Reported measurements

[lab-measured] HgI2 (orthorhombic): melting point = 259 °C
[lab-measured] NaBO2: melting point = 966 °C
[lab-measured] Sn2SbS2I3 (orthorhombic, congruent): melting point = 415 °C
[lab-measured] Cs3Cu2I5: melting point = 386 °C
[lab-measured] Ti2O3 (R-3c, corundum): melting point = 1842 °C
[lab-measured] V2O5 (approximate value): melting point = 700 °C
[lab-measured] Cs0.7Pb3.5Bi10.6Se20 (congruent): melting point = 714 °C
[lab-measured] Dy: melting point = 1425 °C